Experiments find that Ni0.780Cr0.220 (annealed 400 C 1 h, nominal composition converted from wt%) has a resistivity of 107.7 μΩ cm.
Experiment gives Ag (1100 K) a resistivity of 7.031 μΩ cm.
Experiment gives Sc (P63/mmc, α, hcp, 298 K) a resistivity of 51.4 μΩ cm.
Experiments find that Hg (solid, in the basal plane, 227.65 K) has a resistivity of 23.5 μΩ cm.